Values from experiment

compound	standard entropy (measured) [J/(mol K)]
Cd(CN)2	104.2
Pt (298 K)	41.84
ZrB2 (P6/mmm, C32)	35.84
Ho2O3 (298 K)	158.26
AgCN (R3m, trigonal, 298 K)	107.2
In2O3 (α, 298 K)	107.95
In2Te3 (298.15 K)	234.3
Tl2CO3 (298 K)	155.2
YF3 (298 K)	88.7
SiO2 (amorphous, 298.15 K)	48.5
Cu3AsSe4 (298 K)	325
Ni3C (298 K)	97.1
Fe7S8 (pyrrhotite)	485.76
Os (P63/mmc, hcp, 298 K)	32.64
FeTi (298 K)	52.72
NaO2 (cubic, 298 K)	115.9
Tb (298 K)	73.62
SiC (cubic)	17
Fe (298.15 K)	27.32
GdCl3 (hexagonal, 298 K)	151.4
CoSO4 (α, includes assumed magnetic entropy below 51 K, 298.15 K)	117.38
As2O5 (P212121, orthorhombic, 298.15 K)	105.4
InCl (298 K)	96.2
InCl3 (monoclinic)	138